Values from experiment

Measurements on Rb2Cu(SO4)2(H2O)6 yield a monoclinic angle β of 105.32 °.
By experiment, one obtains for Er(OH)MoO4 (hydrothermally grown, monoclinic) a monoclinic angle β of 113 °.